Reported measurements

- GdFe4As12 (Im-3, polycrystal, filled skutterudite): unit cell (lab-measured) a = 8.302 Å
- Ca3SiO5 (R-3m, trigonal): unit cell (lab-measured) a = 7.08 Å, c = 24.94 Å
- Ba3In2P4 (monoclinic): unit cell (lab-measured) a = 13.974 Å, b = 10.869 Å, c = 7.064 Å
- NiFe2O4 (spinel): unit cell (lab-measured) a = 8.34 Å
- Ge (fcc): unit cell (lab-measured) a = 5.66 Å
- Ca4Al6O12F2 (hexagonal): unit cell (lab-measured) a = 17.29 Å, c = 7.01 Å
- SrFe11.2Co0.4Ti0.4O19 (P63/mmc, powder, M-type hexaferrite): unit cell (lab-measured) a = 5.881 Å, c = 23.019 Å
- BaB6 (cubic): unit cell (lab-measured) a = 4.289 Å
- CaI2 (P-3m1, CdI2 type (C6)): unit cell (lab-measured) a = 4.49 Å, c = 6.97 Å
- NiP (NiP type, annealed at 880 C, multiphase sample): unit cell (lab-measured) c = 6.893 Å
- YCo2.6Ga2.4 (HoNi2.6Ga2.4 type): unit cell (lab-measured) a = 8.817 Å, c = 4.06 Å
- PbCrO3 (Pm-3m, perovskite): unit cell (lab-measured) a = 4.005 Å